Measurements on TiSi (B27 orthorhombic) yield a unit cell of a = 3.611 Å, b = 4.96 Å. By experiment, one obtains for LaMn0.95O3 (ceramic, rhombohedral, nominal composition, hexagonal axes) a unit cell of a = 5.524 Å, c = 13.31 Å. By experiment, one obtains for Fe5C2 (χ, monoclinic) a unit cell of a = 11.562 Å, b = 4.573 Å, c = 5.06 Å. By experiment, one obtains for PbFe12O19 (P63/mmc, M-type hexagonal) a unit cell of a = 5.894 Å, c = 23.098 Å. Measurements on PdBi2 (froodite, α) yield a unit cell of a = 12.75 Å, b = 4.29 Å, c = 5.67 Å. Measurements on Ba3In2O5Cl2 (I4/mmm) yield a unit cell of a = 4.236 Å, c = 24.929 Å. Measurements on HgEuSnS4 (orthorhombic) yield a unit cell of a = 10.373 Å, b = 10.438 Å, c = 6.568 Å. By experiment, one obtains for NH4HSO4 (monoclinic, class 2/m) a unit cell of a = 14.51 Å, b = 4.54 Å, c = 14.9 Å. By experiment, one obtains for Al2CuMg (S′ (orthorhombic, metastable)) a unit cell of a = 4.04 Å, c = 7.18 Å. By experiment, one obtains for V15Ni10Si (dodecagonal quasicrystal, period along twelvefold axis) a unit cell of c = 4.5 Å. By experiment, one obtains for Ba(Dy0.5Pa0.5)O3 ((NH4)3FeF6 type ordered perovskite) a unit cell of a = 8.74 Å. Measurements on Cr2O3 (R-3c, corundum) yield a unit cell of a = 4.93 Å, c = 13.56 Å. By experiment, one obtains for LiAl5O8 (spinel type, ordered) a unit cell of a = 7.908 Å. By experiment, one obtains for W (complex cubic) a unit cell of a = 5.04 Å. Measurements on Nb2AlC (polycrystal, aluminium-poor) yield a unit cell of a = 3.107 Å, c = 13.888 Å. Measurements on Ca5(PO4)3F (P63/m, apatite) yield a unit cell of a = 9.38 Å, c = 6.86 Å. By experiment, one obtains for Sc2GeO5 (B2/b setting, c unique) a unit cell of a = 10.927 Å, b = 10.656 Å. By experiment, one obtains for FeTiH a unit cell of b = 2.954 Å. Measurements on Ho9.33(SiO4)6O2 (P63/m, powder, apatite) yield a unit cell of a = 9.346 Å, c = 6.744 Å. By experiment, one obtains for AgGa0.4In0.6Se2 (chalcopyrite) a unit cell of a = 6.053 Å, c = 11.359 Å. Measurements on Th0.925Tm0.075O1.9625 (Fm-3m, fluorite, 1093 K) yield a unit cell of a = 5.633 Å. By experiment, one obtains for CeCu2Si2 (I4/mmm, ThCr2Si2 type) a unit cell of a = 4.105 Å, c = 9.933 Å. Measurements on MgSiO3 (enstatite) yield a unit cell of a = 18.23 Å, b = 8.84 Å, c = 5.19 Å. By experiment, one obtains for Yb (Fm-3m, fcc, 293 K) a unit cell of a = 5.492 Å. By experiment, one obtains for Nb3Ge (cubic) a unit cell of a = 5.168 Å. By experiment, one obtains for Fe24Si4O43(OH)2 (macaulayite) a unit cell of a = 5.038 Å, b = 8.726 Å, c = 36.342 Å. Measurements on Sr3B2SiO8 yield a unit cell of a = 12.361 Å, b = 3.927 Å, c = 5.419 Å. Measurements on Ba3Ce2(CO3)5F2 (cebaite-(Ce), monoclinic) yield a unit cell of a = 21.426 Å, b = 5.035 Å, c = 13.239 Å. By experiment, one obtains for Pb5(AsO4)3Cl (P63/m, mimetite) a unit cell of a = 10.25 Å, c = 7.454 Å. Measurements on Nb4N3 (I4/mmm, tetragonal ordered) yield a unit cell of a = 4.382 Å, c = 8.632 Å. By experiment, one obtains for Na (4.2 K) a unit cell of a = 4.22 Å. By experiment, one obtains for Mg(N3)2(H2O)6 a unit cell of a = 6.443 Å, b = 11.344 Å, c = 13.335 Å.